Cu2Mg (298 K) by measurement -> formation enthalpy -8.4 kcal/mol
Sb2O3 (298 K) by measurement -> formation enthalpy -164.9 kcal/mol